Q: What density has been measured for IrAsS (pyrite-type derivative, 298 K)?
A: 10.23 g/cm³.

Q: What density has been measured for Cu3AsS4 (enargite, natural mineral, near-ideal analysis)?
A: 4.464 g/cm³.